As measured, TiCl4 is found to have a melting point of -23.6 °C.
As measured, V2O3 is found to have a melting point of 1967 °C.
As measured, Na5Gd9F32 (congruent) is found to have a melting point of 1090 °C.
As measured, SiH3GeH2GeH3 is found to have a melting point of -108.5 °C.
As measured, TiO (incongruent, approximate) is found to have a melting point of 1760 °C.
As measured, Rb3PrF6 (congruent) is found to have a melting point of 778 °C.
Al6Si2O13 (mullite, incongruent, to Al2O3 and liquid) was studied experimentally, and its melting point equals 1810 °C.
UB4 (congruent) was studied experimentally, and its melting point equals 2495 °C.
As measured, GeSm2Te4 (incongruent) is found to have a melting point of 827 °C.
RaCl2 was studied experimentally, and its melting point equals 900 °C.
As measured, Ca3N2 (Ia-3, Tl2O3 type) is found to have a melting point of 1195 °C.
CaCl2 was studied experimentally, and its melting point equals 777 °C.
As measured, Na3AlF6 is found to have a melting point of 1012 °C.
As measured, TlPd3Cl7 (incongruent) is found to have a melting point of 352 °C.
YbBr2 (CaCl2 type) was studied experimentally, and its melting point equals 673 °C.
As measured, WCl6 (γ) is found to have a melting point of 275 °C.